Experimental results

Cu2O (2p3/2, approximate, for Cu) by measurement -> core-level binding energy 933 eV
Ni (Ni 2p3/2, metallic Ni formed at NiO/PbI2 interface, for Ni) by measurement -> core-level binding energy 853 eV
RuO2 (P42/mnm, rutile, O 1s, bulk oxygen component, oxide grown on Ru(0001), for O) by measurement -> core-level binding energy 529.5 eV
Ni (2s, for Ni) by measurement -> core-level binding energy 1010.4 eV
LiMn2O4 (spinel, Mn4+ component, minor second phase, for Mn) by measurement -> core-level binding energy 642.76 eV
K2CO3 (C 1s of carbonate, C 1s reference 285 eV, for C) by measurement -> core-level binding energy 289.3 eV
LaFeO3 (powder, rhombohedral perovskite, 2p3/2, for Fe) by measurement -> core-level binding energy 709.6 eV
Pr (5p3/2, for Pr) by measurement -> core-level binding energy 22.3 eV